Reported measurements

- Fe (α, Curie-Weiss fit 1100-1180 K): Curie-Weiss temperature (measured) 1093 K
- Tb0.6Y0.4Ni2B2C (along c): Curie-Weiss temperature (measured) -54 K
- ErAl2: Curie-Weiss temperature (measured) 14 K
- ReCl6 (98 to 300 K): Curie-Weiss temperature (measured) -28 K
- MnSO4 (anhydrous, Curie-Weiss fit to susceptibility): Curie-Weiss temperature (measured) -24 K
- YBa2(Cu0.91Fe0.09)3O6.1 (quenched sample, at 100 Oe, fit with temperature-independent term): Curie-Weiss temperature (measured) 1.3 K
- Eu2RuH6 (powder, Sr2RuH6 type, Curie-Weiss fit 85-296 K): Curie-Weiss temperature (measured) 43 K
- SrRu0.5Ti0.5O3 (polycrystal): Curie-Weiss temperature (measured) 138.6 K
- CsNiBr3: Curie-Weiss temperature (measured) -95 K
- NdIr4B4 (P42/n, NdCo4B4 type): Curie-Weiss temperature (measured) 19 K
- MnAl0.45Fe0.55F5: Curie-Weiss temperature (measured) -136 K
- UAl3 (Curie-Weiss fit at high temperature, 293 to 1073 K): Curie-Weiss temperature (measured) -700 K
- KCr(SO4)2(H2O)12 (alum, simple Curie-Weiss fit in liquid-helium range, no crystal-field term): Curie-Weiss temperature (measured) -0.037 K
- CuMg0.5Mn1.5O4 (Fd-3m, spinel): Curie-Weiss temperature (measured) 75 K
- Tb2RhSi3 (AlB2-derived hexagonal): Curie-Weiss temperature (measured) 6 K
- Ce3Cu4P4O2 (high-temperature fit): Curie-Weiss temperature (measured) -39.2 K
- (Pd0.975Ag0.025)0.99Fe0.01: Curie-Weiss temperature (measured) 27 K
- LaMnSi2 (Cmcm, TbFeSi2 type): Curie-Weiss temperature (measured) 395 K
- TbCo1.8B2: Curie-Weiss temperature (measured) 65 K
- NdSe (Fm-3m, cubic): Curie-Weiss temperature (measured) -9 K
- ErMn2 (P63/mmc, hexagonal Laves C14): Curie-Weiss temperature (measured) 30 K
- (V0.56Mo0.44)2O5 (fit above 15 K): Curie-Weiss temperature (measured) -79 K
- CeHg4 (bcc): Curie-Weiss temperature (measured) -55 K
- Bi0.5Sr0.4Pb0.1Fe0.5Cr0.25Nb0.25O3 (perovskite): Curie-Weiss temperature (measured) 462 K